Experimental results

## Rb6HgSe4 (hexagonal, X-ray density)
Experimental results
density: 4.2 g/cm³

## MgEr2S4 (MnY2S4 type)
Experimental results
density: 5.5 g/cm³

## CdS (cubic, 298 K)
Experimental results
density: 4.8 g/cm³

## SrAl4
Experimental results
density: 2.9 g/cm³

## Ti60Be35Si5 (amorphous, melt-spun metallic glass ribbon)
Experimental results
density: 3.9 g/cm³

## S
Experimental results
density: 2.1 g/cm³

## Mn (bcc, 293 K)
Experimental results
density: 7.4 g/cm³

## ZnAl2S4 (P63mc, wurtzite, direct experimental density, not x-ray)
Experimental results
density: 2.6 g/cm³

## Ti3AlC2 (P63/mmc, hexagonal)
Experimental results
density: 4.2 g/cm³

## Ag2S (argentite (Ag2S II, cubic), 462 K)
Experimental results
density: 7.1 g/cm³

## SiO2 (P6222, high quartz, given as specific gravity)
Experimental results
density: 2.5 g/cm³

## K2CO3
Experimental results
density: 2.4 g/cm³

## B2O3 (amorphous, vitreous, well annealed, 298 K)
Experimental results
density: 1.8 g/cm³

## S (α (orthorhombic), 293 K)
Experimental results
density: 2.1 g/cm³

## AgSbS2 (C2/c, miargyrite)
Experimental results
density: 5.2 g/cm³

## NiS (powder, γ, 303 K)
Experimental results
density: 5.3 g/cm³

## Be (specific gravity 60/60 F, 289 K)
Experimental results
density: 1.8 g/cm³

## CaMg3(Al5Mg)(OH)4(BO3)3Si6O18 (uvite)
Experimental results
density: 3.1 g/cm³

## Hg2Cl2 (293 K)
Experimental results
density: 7.1 g/cm³

## CrBr3 (R-3)
Experimental results
density: 4.8 g/cm³

## BiIO
Experimental results
density: 7.9 g/cm³

## Ag8SiTe6 (γ, cubic, 298 K)
Experimental results
density: 7.2 g/cm³

## Mn5(SiO4)2(OH)2 (alleghanyite)
Experimental results
density: 4 g/cm³

## Zr (hexagonal, 298 K)
Experimental results
density: 6.5 g/cm³

## CaPd(OH)6 (P-31c, X-ray density)
Experimental results
density: 3.2 g/cm³

## Yb2(SO4)3(H2O)8 (C2/c)
Experimental results
density: 3.3 g/cm³

## Ag4MnSb2S6 (P21/c, samsonite, calculated from X-ray cell)
Experimental results
density: 5.6 g/cm³

## Th3Si2
Experimental results
density: 9.8 g/cm³

## LiNd3GeS7 (hexagonal, X-ray density)
Experimental results
density: 4.8 g/cm³

## Cu2S (chalcocite)
Experimental results
density: 5.8 g/cm³

## ZnO (zincite, mineral, from specific gravity)
Experimental results
density: 5.7 g/cm³

## Cu3(CO3)2(OH)2 (azurite)
Experimental results
density: 3.8 g/cm³